In the laboratory, Mo (polycrystal, >99% pure, annealed, 298 K) shows a thermal conductivity of 142 W/(m K).

In the laboratory, SrTiO3 (cubic) shows a thermal conductivity of 12 W/(m K).

In the laboratory, BeO (ceramic, 99.5% purity, density 2.80 g/cm3, 293 K) shows a thermal conductivity of 230 W/(m K).

According to lab measurements, Ag (commercially pure, 298 K) has a thermal conductivity of 428 W/(m K).

According to lab measurements, AgBr (cubic, 500 K) has a thermal conductivity of 0.57 W/(m K).

In the laboratory, Sn (polycrystal, 80 K) shows a thermal conductivity of 92 W/(m K).

In the laboratory, Au (289 K) shows a thermal conductivity of 339 W/(m K).

According to lab measurements, GaP (p-type, 80 K) has a thermal conductivity of 450 W/(m K).